By experiment, one obtains for CaF2 (fluorite, e line (F', C'), 293 K) a Abbe number of 95.